Pb2O(CrO4) (at 589 nm, phoenicochroite, least principal value) | experimental | refractive index 2.38
BaSO4 (at 589 nm, barite, greatest principal value) | experimental | refractive index 1.646
Mg3B7O13Cl (at 589 nm, least principal value) | experimental | refractive index 1.6622
GeSe4 (amorphous, at 10000 nm) | experimental | refractive index 2.4027